According to lab measurements, PbTe (for Pb, 583 to 1093 K) has a diffusion prefactor D0 of 0.03 cm²/s.
According to lab measurements, ZnTe (for Te, 1000 to 1250 K) has a diffusion prefactor D0 of 20000 cm²/s.
According to lab measurements, Fe0.68Ni0.32 (intrinsic (partial) diffusion coefficient, 31-33 at.% Ni, for Fe, 1403 to 1629 K) has a diffusion prefactor D0 of 3.6 cm²/s.
In the laboratory, KCl (vacancy-pair contribution, for Cl, 833 to 1033 K) shows a diffusion prefactor D0 of 8600 cm²/s.
In the laboratory, Fe0.8478Cr0.1522 (polycrystal, α, ferromagnetic, for Fe, 868 to 950 K) shows a diffusion prefactor D0 of 1.25 cm²/s.
In the laboratory, Ce (Im-3m, δ, bcc, for Ce) shows a diffusion prefactor D0 of 0.012 cm²/s.
In the laboratory, Mo (chemical diffusion, dilute solute, for C, 2053 to 2243 K) shows a diffusion prefactor D0 of 0.034 cm²/s.
In the laboratory, Th (β, chemical diffusion, 50-400 ppm N, for N, 1723 to 1988 K) shows a diffusion prefactor D0 of 0.0032 cm²/s.
In the laboratory, Th0.98U0.02O2 (>95% dense, reactor irradiated, for Te, 1290 to 1790 K) shows a diffusion prefactor D0 of 2.2 cm²/s.
In the laboratory, Si0.47Ge0.53 (for Sn) shows a diffusion prefactor D0 of 800 cm²/s.
In the laboratory, SiO2 (amorphous, for O, 1473 to 1673 K) shows a diffusion prefactor D0 of 2.6 cm²/s.
In the laboratory, Au0.51Zn0.49 (β', ordered, for Zn, 701 to 923 K) shows a diffusion prefactor D0 of 0.84 cm²/s.